By experiment, one obtains for HfO2 (amorphous, film, indirect, grown at 400 °C, Hf:O 1:2.33 by RBS, ellipsometry, 300 K) an optical gap of 5.35 eV.